For YMo6S8, the band gap is zero. For Na6Cd7S10, Eg = 2.62 eV. The band gap in Ag2BaSnS4 amounts to about 1.88 eV. Consider thallous sulfide, which has a band gap of around 1.2 eV.